compound	piezoelectric coefficient d33 (experimental) [pC/N]
Bi4Ti2.86Nb0.14O12 (ceramic, 298 K)	20
Ca3(VO4)2 (R3c, II, trigonal)	-2
BaTiO3 (ceramic, poled)	130
PbZr0.525Ti0.472Fe0.003O3 (ceramic)	240